By experiment, one obtains for K2PtBr6 (298 K) a formation enthalpy of -1040 kJ/mol.